Laboratory data

## Na0.44Ca0.56Al1.56Si2.44O8 (plagioclase, along [010])
Lab-measured results
longitudinal speed of sound: 8 km/s

## CaF2 (fluorite, along [100], 293 K)
Lab-measured results
longitudinal speed of sound: 7.2 km/s

## Pb5(GeO4)(VO4)2 (hexagonal, along c, 293 K)
Lab-measured results
longitudinal speed of sound: 3.5 km/s

## Si (approximate, anisotropic)
Lab-measured results
longitudinal speed of sound: 8.4 km/s

## Be (isotropic medium value, 298 K)
Lab-measured results
longitudinal speed of sound: 13 km/s

## InAs
Lab-measured results
longitudinal speed of sound: 4.2 km/s

## SiO2 (amorphous)
Lab-measured results
longitudinal speed of sound: 6 km/s

## U
Lab-measured results
longitudinal speed of sound: 3.5 km/s